Reported measurements

Researchers measured Sr2CrWO6 (ordered perovskite) and found that its Curie temperature is 180 °C. Researchers measured Mg1.2Fe1.7Nb0.1O4 (Fd-3m, ceramic, spinel, slowly cooled from 1200 C) and found that its Curie temperature is 307 °C. Researchers measured Fe (approximate representative value) and found that its Curie temperature is 770 °C. When Fe3O4 (Fd-3m, inverse spinel) is measured, the Curie temperature is 586 °C. When Fe0.651Ni0.337Mo0.012 (2 wt% Mo, 34.5 wt% Ni, balance Fe; rolled and annealed) is measured, the Curie temperature is 160 °C. Researchers measured BaFe12O19 (hexagonal) and found that its Curie temperature is 430 °C. Researchers measured Mn4N (Pm-3m, Fe4N type) and found that its Curie temperature is 470 °C. Researchers measured Mn1.03Fe1.95O4 and found that its Curie temperature is 300 °C.